Measured properties

formula	hyperfine field (experimental) [kOe]
Rh2FeSn (Heusler, for Fe, 77 K)	288
Ni (Mn impurity in Ni, for Mn, 298 K)	293